{"formula": "Al2O3 (ceramic, corundum, substrate ceramic, approximate)", "source": "measured", "density [g/cm³]": 3.96}
{"formula": "AlPO4 (berlinite, natural crystal)", "source": "measured", "density [g/cm³]": 2.64}
{"formula": "NH4Cl (solid, 291 K)", "source": "measured", "density [g/cm³]": 1.55}
{"formula": "SiC (ceramic, hot pressed, approximate, 298 K)", "source": "measured", "density [g/cm³]": 3.2}
{"formula": "BaMn9O16(OH)4 (psilomelane, specific gravity, natural mineral, 298 K)", "source": "measured", "density [g/cm³]": 4.71}
{"formula": "CdGaInS4 (hexagonal, calculated from X-ray cell)", "source": "measured", "density [g/cm³]": 4.19}
{"formula": "RbSb (P212121)", "source": "measured", "density [g/cm³]": 4.08}
{"formula": "Si3N4 (ceramic, 96% purity)", "source": "measured", "density [g/cm³]": 3.18}
{"formula": "Ca5Si6O16(OH)2 (P-1, clinotobermorite 9 Å, MDO2, triclinic, C-centred triclinic cell)", "source": "measured", "density [g/cm³]": 2.865}
{"formula": "Cu2GeS3 (cubic, high-temperature allotrope, 300 K)", "source": "measured", "density [g/cm³]": 4.45}
{"formula": "Ba14Si4Sb8Te32(Te3) (monoclinic, from X-ray cell)", "source": "measured", "density [g/cm³]": 5.674}
{"formula": "CsBr (80 K)", "source": "measured", "density [g/cm³]": 4.5692}